Values from experiment

[measured] Pu (δ, chemical diffusion, 2.5-6.5 at% Ga, for Ga, 673 to 807 K): diffusion prefactor D0 = 0.0098 cm²/s
[measured] Fe0.1Ni0.9 (polycrystal, for W): diffusion prefactor D0 = 2.06 cm²/s
[measured] Au0.64Ni0.36 (polycrystal, for Ni): diffusion prefactor D0 = 1.1 cm²/s
[measured] Ti (Im-3m, polycrystal, β, lower-energy term of two listed, for Ti, 1173 to 1813 K): diffusion prefactor D0 = 0.000358 cm²/s
[measured] Ni (fcc, lattice self-diffusion, for Ni): diffusion prefactor D0 = 0.92 cm²/s
[measured] InSb (for Ag): diffusion prefactor D0 = 1e-07 cm²/s
[measured] Pb (interstitial, for Au): diffusion prefactor D0 = 0.005 cm²/s
[measured] NaAlSi2O6(H2O) (analcime, water tracer diffusion near saturation, for H2O): diffusion prefactor D0 = 0.15 cm²/s
[measured] Ca0.16Zr0.84O1.84 (Ca-stabilized, 16 mol% CaO, for Zr): diffusion prefactor D0 = 1.97 cm²/s
[measured] Zr0.48Nb0.52C0.9 (for C, 2500 to 3100 K): diffusion prefactor D0 = 2.28 cm²/s
[measured] Fe0.953Si0.047 (polycrystal, for Fe, 1073 to 1573 K): diffusion prefactor D0 = 1.63 cm²/s
[measured] Ni (for H, 358 to 438 K): diffusion prefactor D0 = 0.00204 cm²/s